Measurements on FeV2O4 (Fd-3m, spinel) yield a unit cell of a = 8.47 Å.
By experiment, one obtains for S (S13 (cyclotridecasulphur), 173 K) a unit cell of a = 12.95 Å, b = 12.36 Å, c = 17.61 Å.
Measurements on FeTiO3 (R-3, ilmenite) yield a unit cell of a = 5.083 Å, c = 14.04 Å.
By experiment, one obtains for Rb2ZnBr4 (II, orthorhombic, average structure, modulation neglected, 298 K) a unit cell of a = 7.656 Å, b = 13.343 Å, c = 9.708 Å.
Measurements on CdCu2 (P63/mmc, MgNi2 type (C36)) yield a unit cell of a = 5.011 Å, c = 16.21 Å.
By experiment, one obtains for FeTe0.5Se0.5 (P4/nmm, powder, tetragonal PbO type) a unit cell of a = 3.785 Å, c = 6.01 Å.
By experiment, one obtains for LiReO3 (R3c, powder, LiNbO3 type) a unit cell of a = 5.096 Å, c = 13.4 Å.
By experiment, one obtains for KAlSi2O6(H2O)1.5 (powder, merlinoite, hydrothermal product, 96.2% purity) a unit cell of a = 9.874 Å, b = 14.274 Å, c = 14.16 Å.
Measurements on Fe3Zr (Fd-3m, CFe3W3 type, also described as Fe23Zr6) yield a unit cell of a = 11.69 Å.
By experiment, one obtains for BaCeO3 (perovskite, cubic or pseudocubic cell) a unit cell of a = 4.39 Å.
Measurements on TiFeSi2 (MnTiSi2 type) yield a unit cell of a = 8.614 Å, b = 9.513 Å, c = 7.639 Å.
Measurements on Zn3Pb3TeV2O14 (polycrystal, trigonal) yield a unit cell of a = 8.595 Å, c = 5.176 Å.
Measurements on Fe1.5Ti1.5O5 (pseudobrookite) yield a unit cell of a = 9.795 Å, b = 9.987 Å, c = 3.739 Å.
By experiment, one obtains for CaNaPO4 (P-3m1) a unit cell of a = 5.24 Å, c = 7.14 Å.
By experiment, one obtains for H(H2O)0.33SbO3 (Im-3, cubic) a unit cell of a = 9.47 Å.
Measurements on Ni13P3Sn8 (powder, T4, triclinic Ni13P3Sn8 type) yield a unit cell of a = 6.481 Å.